Experimental results

composition & method & density [g/cm³] \\
\hline
NaBO2(H2O)4 (triclinic, specific gravity) & experiment & 1.743 \\
LaMg2Ni9 & experiment & 7.11 \\
NH4HCO3 (298 K) & experiment & 1.6 \\
Pb0.965Tl0.035 (77 K) & experiment & 11.559 \\
(MgO)1(Al2O3)3.33 (spinel, 89.4 wt% Al2O3) & experiment & 3.621 \\
Bi2Pb2Te5 (P-3m1, film, Pb2Bi2Se5 type, from lattice parameters) & experiment & 8.1 \\
Mg (polycrystal, extruded, 0.12% porosity) & experiment & 1.738 \\
HgS (cubic, black, 293 K) & experiment & 7.73 \\
Pb9Mg9Si9O24(OH)24 (P6322, molybdophyllite, 14 Å form, calculated from X-ray cell) & experiment & 4.98 \\
Mn3Al2Si3O12 (Ia-3d, spessartine garnet) & experiment & 4.172 \\
PbS (Fm-3m, galenite, solid at the melting point, 1392 K) & experiment & 7.07 \\
PbO2 (β) & experiment & 9.33 \\
MgSO3(H2O)6 (hexagonal, calculated crystallographic density) & experiment & 1.723 \\
Ca6Cu3(SO4)3(OH)12(H2O)2 (P21/c, vonbezingite, measured specific gravity) & experiment & 2.82 \\
NaCa2Al2F4(PO4)2(OH)(H2O)2 (morinite) & experiment & 2.98 \\
Ti0.889Mo0.111 (Ti-20 wt% Mo alloy, 298 K) & experiment & 5.126 \\
Cu(H2O)4(UO2HGeO4)2(H2O)2 (C2/m) & experiment & 4.18 \\
PbCO3 (Pnma, cerussite, 298 K) & experiment & 6.6 \\
AgBiS2 (matildite) & experiment & 6.9 \\
Te (298 K) & experiment & 6.242 \\
HgI (given as specific gravity) & experiment & 7.7 \\
NaGe (P21/c, monoclinic) & experiment & 3.09 \\
PbTe (Fm-3m, rock salt) & experiment & 8.164 \\
TiO2 (P42/mnm, rutile, synthetic) & experiment & 4.25 \\